Experimental results

| compound | refractive index, experimental |
|---|---|
| Al2Si2O5(OH)4 (at 589 nm, halloysite, single value for birefringent mineral) | 1.52 |
| Na3Fe(CN)6(H2O)2 (at 589 nm, greatest principal value) | 1.56 |
| CePO4 (at 589 nm, greatest principal value) | 1.843 |
| Pb8OCl6(As2O5)2 (P21/c, at 589 nm, gebhardite, least principal value) | 2.08 |
| ZnS (at 10000 nm, 295 K) | 2.202 |
| Hg2ClO (C2/c, at 589 nm, terlinguaite, middle principal value) | 2.64 |
| BaB2O4 (at 532 nm, β, in the basal plane, 293 K) | 1.67 |
| KCl (infrared) | 1.46 |
| (NH4)8Ce(SO4)6(H2O)5 (at 589 nm, least principal value) | 1.531 |
| Mg0.59Fe0.41SiO3 (at 589 nm, orthopyroxene, natural mineral, composition inferred from the index, greatest principal value) | 1.7157 |
| BaTiO3 (at 632.8 nm, 4mm, along c) | 2.36 |
| CeFCO3 (at 589 nm, bastnaesite, in the basal plane) | 1.717 |
| KI (at 768 nm) | 1.649 |
| BeAl2O4 (at 589 nm, chrysoberyl, natural gem, middle principal value) | 1.747 |
| MgSiO3 (at 589 nm, clinoenstatite, single value for biaxial crystal) | 1.654 |
| ZnS (at 1400 nm, hexagonal, along c) | 2.288 |